{"formula": "Sr (298 K)", "source": "measured", "resistivity [μΩ cm]": 13.4}
{"formula": "Rh (fcc, 293 K)", "source": "measured", "resistivity [μΩ cm]": 4.51}
{"formula": "Pt0.899Ir0.101 (formula converted from nominal weight percent)", "source": "measured", "resistivity [μΩ cm]": 25}
{"formula": "Fe80B20 (amorphous)", "source": "measured", "resistivity [μΩ cm]": 134}